Laboratory data

According to lab measurements, NiSb2 (marcasite, 298 K) has a unit cell of a = 5.178 Å.

In the laboratory, YbSe (Fm-3m, film, rock salt) shows a unit cell of a = 5.93 Å.

In the laboratory, Ca11InSb9 (orthorhombic) shows a unit cell of c = 16.722 Å.

In the laboratory, CaS (Fm-3m, rock salt) shows a unit cell of a = 5.7 Å.

According to lab measurements, Na6Al6Si10O32(H2O)15 (zeolite P, pseudocubic cell) has a unit cell of a = 10.01 Å.

In the laboratory, SrBi2Ta2O9 (Aurivillius m=2, 298 K) shows a unit cell of a = 5.522 Å, b = 5.524 Å, c = 25.026 Å.

According to lab measurements, FeGe2 (tetragonal ξ-phase) has a unit cell of a = 5.899 Å, c = 4.941 Å.

In the laboratory, Ca4Al8Si16O48(H2O)16 (laumontite) shows a unit cell of a = 7.57 Å, b = 13.1 Å, c = 14.75 Å.

In the laboratory, Na0.52Ca0.48Al1.48Si2.52O8 (plagioclase, An48, C-1 cell setting) shows a unit cell of a = 8.179 Å, b = 12.88 Å, c = 7.112 Å.

According to lab measurements, Cu2(PO4)(OH) (libethenite) has a unit cell of a = 8.1 Å, b = 8.45 Å, c = 5.91 Å.

According to lab measurements, Hg3S2Cl2 (γ, orthorhombic) has a unit cell of a = 9.094 Å.

In the laboratory, Zr3AlN (orthorhombic) shows a unit cell of a = 3.369 Å, c = 8.982 Å.

In the laboratory, Ag3AsO4 (H2_1, 380 K) shows a unit cell of a = 6.142 Å.

In the laboratory, ZnS (12R) shows a unit cell of a = 3.82 Å, c = 37.44 Å.

In the laboratory, MgNi2Sb (Fm-3m, Cu2AlMn type (L21)) shows a unit cell of a = 6.06 Å.

In the laboratory, CrOBr (78 K) shows a unit cell of a = 3.858 Å, b = 8.163 Å, c = 3.224 Å.

According to lab measurements, Al (fcc, 298 K) has a unit cell of a = 4.04 Å.

According to lab measurements, Ni(UO2)2(VO4)2(H2O)4 has a unit cell of a = 10.6 Å, b = 8.25 Å, c = 15.12 Å.

According to lab measurements, Li2Ca (P63/mmc, C14) has a unit cell of a = 6.248 Å, c = 10.23 Å.

In the laboratory, NbCo1.5Ge0.5 (P63/mmc, MgZn2 type) shows a unit cell of a = 4.86 Å, c = 7.832 Å.

In the laboratory, NbN (P63/mmc, δ', anti-NiAs type) shows a unit cell of a = 2.967 Å, c = 5.547 Å.

In the laboratory, NiCuAl2 (AuCd type) shows a unit cell of a = 2.8 Å, c = 4.42 Å.

According to lab measurements, KBeBP2O8(H2O)0.33 (cubic) has a unit cell of a = 12.427 Å.

According to lab measurements, TlCrF4 (tetragonal, 298 K) has a unit cell of a = 7.38 Å, c = 12.87 Å.